## Se (α (monoclinic), 298 K)
Measured results
heat capacity: 27.2 J/(mol K)

## Ag (at 273 or 293 K)
Measured results
heat capacity: 25.1 J/(mol K)

## Sn (mean over the temperature range, 290 to 373 K)
Measured results
heat capacity: 27.8 J/(mol K)

## BiCl3
Measured results
heat capacity: 107 J/(mol K)